Measured properties

GaSb (F-43m, zincblende, 4 K) was studied experimentally, and its electronic permittivity equals 14.

As measured, AlSb (cubic) is found to have an electronic permittivity of 10.

AlP (F-43m, zincblende) was studied experimentally, and its electronic permittivity equals 7.5.

Pb0.7Sn0.3Te (4.2 K) was studied experimentally, and its electronic permittivity equals 39.

NaBr (Fm-3m, NaCl type) was studied experimentally, and its electronic permittivity equals 2.6.

ZnO (P63mc, wurtzite, bulk, along c) was studied experimentally, and its electronic permittivity equals 3.7.

KCl (from squared refractive index) was studied experimentally, and its electronic permittivity equals 2.2.

As measured, ZnSe (optical dielectric constant) is found to have an electronic permittivity of 5.9.

SnO2 (tetragonal, in the basal plane) was studied experimentally, and its electronic permittivity equals 3.8.

As measured, LiNbO3 (n^2 extrapolated to infinite wavelength, along c, 298 K) is found to have an electronic permittivity of 4.5.

As measured, KBr is found to have an electronic permittivity of 2.3.

GaSb (300 K) was studied experimentally, and its electronic permittivity equals 14.

As measured, As2Se3 (along a, 300 K) is found to have an electronic permittivity of 10.

Si (300 K) was studied experimentally, and its electronic permittivity equals 12.

As measured, Al2O3 is found to have an electronic permittivity of 3.